## As4S4 (P21/c, at 671 nm, realgar, least principal value)
Experimental results
refractive index: 2.46

## LiGaO2 (at 470 nm, middle principal value)
Experimental results
refractive index: 1.7835

## Mg3Si4O10(OH)2 (C2/c, at 589 nm, talc 2M, least principal value)
Experimental results
refractive index: 1.54

## ZrO2 (P21/c, at 589 nm, monoclinic, least principal value)
Experimental results
refractive index: 2.13

## Li2GeO3 (at 589 nm)
Experimental results
refractive index: 1.7

## ZnO (film, at 633 nm, sputtered on glass, oriented crystallites)
Experimental results
refractive index: 1.973

## LaF3 (at 546.1 nm, along c)
Experimental results
refractive index: 1.6022

## FeSO4OH (at 589 nm, least principal value)
Experimental results
refractive index: 1.783

## CdTe (polycrystal, nominal value for infrared window)
Experimental results
refractive index: 2.67

## CaCO3 (R-3c, at 656.3 nm, calcite, along c, 291 K)
Experimental results
refractive index: 1.4846

## Nb2O5 (film, at 550 nm, reactive low voltage ion plated, arc current 40 A, O2 pressure 10e-4 mbar)
Experimental results
refractive index: 2.38

## HAl(UO2)4(PO4)4(H2O)16 (at 589 nm, sabugalite, greatest principal value)
Experimental results
refractive index: 1.582

## SrSiO3 (at 589 nm, pseudohexagonal, least principal value)
Experimental results
refractive index: 1.597

## BaTiO3 (uniaxial form, typical value, in the basal plane)
Experimental results
refractive index: 2.416

## In0.53Ga0.47As (film, at 1600 nm)
Experimental results
refractive index: 3.575

## Ge (below absorption edge)
Experimental results
refractive index: 4

## ZrSiO4 (at 589 nm, zircon, high (crystalline) type, least principal value)
Experimental results
refractive index: 1.925

## PbFe6(SO4)4(OH)12 (at 589 nm, plumbojarosite, in the basal plane)
Experimental results
refractive index: 1.872

## CaTh(PO4)2 (P21/c, at 589 nm, lingaitukuang (brabantite), monazite type, natural mineral with minor rare earths, U and Si, greatest principal value)
Experimental results
refractive index: 1.725

## NaAlSiO4 (at 589 nm, nepheline (hexagonal), along c)
Experimental results
refractive index: 1.528

## Ge30P10S60 (amorphous, infrared glass)
Experimental results
refractive index: 2.15

## In2O3 (film, 1.5e+20 carriers per cm³, at 600 nm, H-doped, annealed at 140 C)
Experimental results
refractive index: 2

## Na2Ca2Si9Al6O30(H2O)8 (at 589 nm, mesolite, middle principal value, 298 K)
Experimental results
refractive index: 1.5074

## CsBr (at 589 nm, cubic, 298 K)
Experimental results
refractive index: 1.6974

## Si (Fd-3m, at 248 nm, diamond cubic)
Experimental results
refractive index: 1.57

## LaF3 (film, at 550 nm, deposited at 300 C)
Experimental results
refractive index: 1.65

## As2Se3 (amorphous, at 4000 nm, 298 K)
Experimental results
refractive index: 2.7947

## Bi4Si3O12 (at 589 nm, eulytite)
Experimental results
refractive index: 2.05

## BaCdCl4(H2O)4 (triclinic, visible light, middle principal value)
Experimental results
refractive index: 1.651

## BeSO4(H2O)4 (I4/mcm, in the basal plane)
Experimental results
refractive index: 1.472

## Al2SiO5 (at 589 nm, sillimanite, greatest principal value)
Experimental results
refractive index: 1.684

## LiTaO3 (at 800 nm, along c)
Experimental results
refractive index: 2.16